C8K (for C-C) was studied experimentally, and its bond length equals 1.42 Å.
As measured, K2PtCl6 (cubic, for Pt-Cl) is found to have a bond length of 2.33 Å.
As measured, Mg2Al2SiO5(OH)4 (amesite, mean of four bonds, tetrahedral site T22, for Si-O) is found to have a bond length of 1.649 Å.
As measured, InAs (deduced from lattice constant, for In-As) is found to have a bond length of 2.622 Å.
K2TiCl6 (Fm-3m, K2PtCl6 type, for Ti-Cl) was studied experimentally, and its bond length equals 2.35 Å.
MoO2 (distorted rutile, short metal-metal distance in chain, for Mo-Mo) was studied experimentally, and its bond length equals 2.5 Å.
SrTi(PO4)2 (C2/c, shortest of several distances, for Ti-O, 298 K) was studied experimentally, and its bond length equals 1.871 Å.
Cs2TeCl6 (cubic, for Te-Cl) was studied experimentally, and its bond length equals 2.51 Å.
CuTeCl (I41/amd, for Cu-Te) was studied experimentally, and its bond length equals 2.631 Å.
OsAs2 (Pnnm, powder, marcasite, four of the six bonds, for Os-As) was studied experimentally, and its bond length equals 2.477 Å.
As measured, NaCrSi2O6 (ureyite (clinopyroxene), mean of 4 bonds, T site, for Si-O) is found to have a bond length of 1.624 Å.
As measured, TlTe (hypervalent bonds, structure above 172 K, for Te-Te) is found to have a bond length of 3.01 Å.
CaAl2Si2O8 (anorthite, mean of four bonds, tetrahedral Al site 0000, for Al-O) was studied experimentally, and its bond length equals 1.741 Å.
TiO2 (P42/mnm, rutile, for Ti-O, 298 K) was studied experimentally, and its bond length equals 1.947 Å.
As measured, Ca9Si6O18(OH)6(H2O)8 (jennite, average over silicate tetrahedra, for Si-O) is found to have a bond length of 1.637 Å.
As measured, Tl2Mo6Te6 (hexagonal chain compound, for Tl-Te) is found to have a bond length of 3.52 Å.
Pr2O3 (A-type hexagonal, shortest of several Pr-O distances, seven-coordinated, for Pr-O) was studied experimentally, and its bond length equals 2.32 Å.
Yb2Si2O7 (C2/m, type C (thortveitite), mean over SiO4 tetrahedron, for Si-O) was studied experimentally, and its bond length equals 1.63 Å.
As measured, K2ZnO2 (orthorhombic, for Zn-O) is found to have a bond length of 2.04 Å.
As measured, BaTe (Fm-3m, NaCl type, for Ba-Te) is found to have a bond length of 3.49 Å.
As measured, YAlGe (Cmcm, for Y-Ge) is found to have a bond length of 2.939 Å.
As measured, Sb (for Sb-Sb) is found to have a bond length of 2.88 Å.
As measured, TiO2 (Pbca, brookite, Ti-O(IIb) bond, for Ti-O, 698 K) is found to have a bond length of 1.944 Å.
As measured, MoO2 (distorted rutile, shorter of alternating metal-metal distances, for Mo-Mo) is found to have a bond length of 2.5 Å.
As measured, Gd2ClC (R-3m, for Gd-C) is found to have a bond length of 2.543 Å.
Nd2CuO4 (I4/mmm, Nd2CuO4 type, for Nd-O) was studied experimentally, and its bond length equals 2.32 Å.
FeF2 (for Fe-F) was studied experimentally, and its bond length equals 2.06 Å.
Li2Ni2Mo3O12 (Pnma, mean over tetrahedra, for Mo-O) was studied experimentally, and its bond length equals 1.774 Å.
K2MnF4 (I4/mmm, K2NiF4 type, Mn-F(2), in-plane F, for Mn-F, 300 K) was studied experimentally, and its bond length equals 2.086 Å.
KCrF3 (axial, shorter than equatorial, for Cr-F) was studied experimentally, and its bond length equals 2 Å.
SiO2 (amorphous, peak of pair correlation function, ambient pressure, for Si-O) was studied experimentally, and its bond length equals 1.59 Å.
K2FeF5 (Pna21, K2FeF5 type, bridging F, for Fe-F) was studied experimentally, and its bond length equals 2.02 Å.